Values from experiment

| composition | Poisson's ratio, measured |
|---|---|
| MgO (magnesia) | 0.19 |
| Bi6Cu2Se3.2Br0.8O6 (polycrystal) | 0.27 |
| Mn2SiO4 (olivine, Hill average of single-crystal constants, 298 K) | 0.314 |
| ZnSe (polycrystal, vapor deposited, 298 K) | 0.28 |
| Os (293 K) | 0.24 |
| Si (film, polysilicon, second set (MUMPs), 298 K) | 0.224 |
| Si0.8Ge0.2 (polycrystal, n-type, ball milled and hot pressed) | 0.235 |
| Ca5(PO4)3OH (hydroxyapatite, mineral or synthetic, approximate) | 0.27 |